Reported measurements

[lab-measured] GaP (zincblende, light holes): hole mass = 0.17 m_e
[lab-measured] ZnSnSb2 (third valence band): hole mass = 0.25 m_e
[lab-measured] GaP (F-43m, zincblende, light holes): hole mass = 0.17 m_e
[lab-measured] Ge (density-of-states): hole mass = 0.39 m_e
[lab-measured] Si (Fd-3m, diamond, light holes, 300 K): hole mass = 0.153 m_e
[lab-measured] Pb0.8Sn0.2Te (Fm-3m, NaCl type, longitudinal, 4.2 K): hole mass = 0.13 m_e
[lab-measured] Ga0.47In0.53As (heavy hole, along [111]): hole mass = 0.6 m_e
[lab-measured] PbS (approximate): hole mass = 0.1 m_e